When Pb0.95Ca0.05ZrO3 (ceramic, at 2.8 GHz) is measured, the static permittivity is 112.
Researchers measured PbZr0.52Ti0.48O3 (ceramic, tetragonal perovskite, depoled, at 1 kHz, doped with 1% Nb2O5) and found that its static permittivity is 1140.
When RbH2PO4 (small-signal, along a, 298 K) is measured, the static permittivity is 35.
Researchers measured Zn1.8SiO3.8 (ceramic, microwave frequency, nominal composition, sintered at 1300 C) and found that its static permittivity is 6.6.
Researchers measured SrTiO3 (approximate value) and found that its static permittivity is 330.
When CaMgSi2O6 (ceramic, at 8-12 GHz, corrected for porosity) is measured, the static permittivity is 8.3.
Researchers measured Na0.395K0.1Bi0.505Ti0.995Fe0.005O3 (ceramic, 298 K) and found that its static permittivity is 1250.
When Bi0.928Sb0.072 (lattice part at 70 GHz, free-carrier contribution subtracted) is measured, the static permittivity is 360.
When InP (F-43m, zincblende) is measured, the static permittivity is 12.29.
Researchers measured La2O3 (approximate value) and found that its static permittivity is 30.
Researchers measured CoNb2O6 (ceramic, at microwave frequency) and found that its static permittivity is 23.
When PbYb0.3Nb0.3Ti0.4O3 (film, perovskite, epitaxial (111) film, along [111]) is measured, the static permittivity is 1300.
When (AlF)2SiO4 (topaz, at 7 kHz, along b, 297 K) is measured, the static permittivity is 6.58.
Researchers measured Ba0.55Sr0.45TiO3 (film, 200 nm thick film, Pt electrodes) and found that its static permittivity is 320.
When SiC (cubic, from infrared, 298 K) is measured, the static permittivity is 9.72.
When BaTiO3 (perovskite, tetragonal 4mm, along c) is measured, the static permittivity is 135.
Researchers measured (Bi0.5Na0.5TiO3)0.93(BaTiO3)0.07 (at 1 kHz, 0.16 wt% In2O3 added) and found that its static permittivity is 1046.
When Ba3MnNb2O9 (ceramic, at 9.3 GHz) is measured, the static permittivity is 39.
Researchers measured ZnS (P63mc, α, wurtzite, along c) and found that its static permittivity is 8.4.
Researchers measured Al2O3 (at microwave frequency) and found that its static permittivity is 8.9.
When K0.48Na0.52NbO3 (approximate, at 1 kHz) is measured, the static permittivity is 600.
Researchers measured KH2PO4 (at 1 kHz, along c, 298 K) and found that its static permittivity is 20.7.
When Mg4NbTaO9 (ceramic, at microwave frequency) is measured, the static permittivity is 11.8.
Researchers measured Ta2O5 (film, at 100 kHz, crystalline, a-axis oriented, annealed at 750 C, on Pt-coated Si, 298 K) and found that its static permittivity is 51.7.
Researchers measured Ba0.94Ca0.06Ti0.9Sn0.1O3 (ceramic, rhombohedral-orthorhombic-tetragonal phase boundary, 298 K) and found that its static permittivity is 6700.
When NH4Cl (solid) is measured, the static permittivity is 6.85.
When Ba0.85Ca0.15Ti0.9Zr0.1O3 (ceramic, R-O-T phase boundary, 298 K) is measured, the static permittivity is 3000.
When ZnSe (cubic, 293 K) is measured, the static permittivity is 9.
When Pb(Zn0.3017Nb0.6033Ti0.095)O3 (constant stress, poled along the measured direction, at morphotropic phase boundary, along [111]) is measured, the static permittivity is 4300.
When S is measured, the static permittivity is 3.8.
Researchers measured Ta2O5 (film, thin film after rapid thermal annealing at 700 C) and found that its static permittivity is 21.
Researchers measured SiC (300 K) and found that its static permittivity is 10.